## GaSb (for Sn, 593 to 923 K)
Measured results
diffusion prefactor D0: 2.4e-05 cm²/s

## Ti (beta, second of two exponential terms, for Fe, 1193 to 1923 K)
Measured results
diffusion prefactor D0: 2.7 cm²/s

## Mg2SiO4 (forsterite, Fe-Mg interdiffusion, high-temperature regime, for Fe, along c, 1398 to 1473 K)
Measured results
diffusion prefactor D0: 0.031 cm²/s

## Al0.238Ni0.762 (polycrystal, for Ni, 1173 to 1573 K)
Measured results
diffusion prefactor D0: 4.4 cm²/s

## Nb0.75Ta0.25 (chemical interdiffusion, for Nb, 2273 to 2653 K)
Measured results
diffusion prefactor D0: 0.01 cm²/s

## Ti (low-energy term of two listed, for Fe, 1173 to 1873 K)
Measured results
diffusion prefactor D0: 0.0078 cm²/s

## Fe (γ, for Ni)
Measured results
diffusion prefactor D0: 0.5 cm²/s

## Ti (polycrystal, β, Fe-59 tracer, for Fe, 1173 to 1523 K)
Measured results
diffusion prefactor D0: 0.012 cm²/s